[lab-measured] Pd (76 K): thermal conductivity = 0.795 W/(cm K)
[lab-measured] Pb (373 K): thermal conductivity = 0.35 W/(cm K)
[lab-measured] KNO3 (polycrystal, 386.2 K): thermal conductivity = 0.0095 W/(cm K)
[lab-measured] Au: thermal conductivity = 3.4 W/(cm K)
[lab-measured] BeO (ceramic, 98% beryllia ceramic, 298 K): thermal conductivity = 2.1 W/(cm K)
[lab-measured] Os (P63/mmc, hcp, 300 K): thermal conductivity = 0.88 W/(cm K)
[lab-measured] ZrC (NaCl type): thermal conductivity = 0.2 W/(cm K)
[lab-measured] Sn (high-purity specimen, 300 K): thermal conductivity = 0.666 W/(cm K)
[lab-measured] C (amorphous, 373.2 K): thermal conductivity = 0.0182 W/(cm K)
[lab-measured] MgAl2O4 (Fd-3m, spinel, natural ruby spinel R-4z, Cr, Fe, V and Zn impurities, 199.76 K): thermal conductivity = 0.375 W/(cm K)
[lab-measured] Sn (500 K): thermal conductivity = 0.595 W/(cm K)
[lab-measured] Zn (purity at least 99.9%, 8 K): thermal conductivity = 61.8 W/(cm K)
[lab-measured] Pt0.697Ir0.303: thermal conductivity = 0.156 W/(cm K)
[lab-measured] W (99.99+% pure, 300 K): thermal conductivity = 1.78 W/(cm K)
[lab-measured] Ag (500 K): thermal conductivity = 4.12 W/(cm K)
[lab-measured] NaI (Fm-3m, rocksalt, 298 K): thermal conductivity = 0.018 W/(cm K)